Laboratory data

- Dy2Ni3Al7 (hexagonal): unit cell (experimental) a = 17.82 Å, c = 3.988 Å
- In2O3 (film, body-centred cubic, undoped, spray-deposited): unit cell (experimental) a = 10.128 Å
- Eu3MoO7 (powder, orthorhombic fluorite superstructure): unit cell (experimental) a = 10.631 Å, b = 7.437 Å, c = 7.515 Å
- WO3 (monoclinic (low-temperature), phase stable below -40 C): unit cell (experimental) a = 5.27 Å, b = 5.16 Å, c = 7.67 Å
- Hg2SnS2Br2 (monoclinic): unit cell (experimental) a = 9.356 Å, b = 8.028 Å, c = 10.63 Å
- KAlSi3O8 (microcline, 298 K): unit cell (experimental) a = 8.59 Å, b = 12.97 Å, c = 7.22 Å
- K3(UO2)F5 (tetragonal): unit cell (experimental) a = 9.16 Å, c = 18.167 Å
- La9.33Si6O26 (powder, apatite): unit cell (experimental) a = 9.723 Å, c = 7.19 Å
- LaBr3 (P63/m, Y(OH)3 type): unit cell (experimental) a = 7.97 Å, c = 4.51 Å
- Fe2(CrO4)2Cr2O7(H2O)4 (α): unit cell (experimental) a = 5.44 Å, b = 10.684 Å, c = 13.482 Å
- KAl2(AlSi3O10)(OH)2 (powder, 1M muscovite, synthetic, from 060 spacing, minor 2M1 polytype, 293 K): unit cell (experimental) b = 8.994 Å
- MgNi2Sb (Fm-3m, Cu2AlMn type (L21)): unit cell (experimental) a = 6.06 Å
- NbGe2 (P6222, C40): unit cell (experimental) a = 4.977 Å, c = 6.809 Å
- NbSn2 (orthorhombic): unit cell (experimental) b = 9.852 Å
- HoFe2O4 (R-3m, (1,1)-type): unit cell (experimental) c = 24.81 Å
- Fe (Im-3m, α (bcc), 1930s angstrom, probably kX scale, 293 K): unit cell (experimental) a = 2.86 Å
- Sc3AlN (cubic): unit cell (experimental) a = 4.4 Å
- Ta2O5 (α, tetragonal): unit cell (experimental) a = 3.808 Å
- FeO(OH) (feroxyhyte (δ), hexagonal): unit cell (experimental) a = 2.93 Å, c = 4.6 Å
- Co3Ta (α cP4): unit cell (experimental) a = 3.61 Å
- Cu0.8919Ge0.1081 (fcc): unit cell (experimental) a = 3.651 Å
- MgCO3(H2O)5 (lansfordite): unit cell (experimental) a = 12.51 Å, b = 7.57 Å, c = 7.35 Å
- OsSb2 (marcasite type): unit cell (experimental) a = 5.912 Å, b = 6.653 Å, c = 3.196 Å
- FeO (fcc): unit cell (experimental) a = 4.31 Å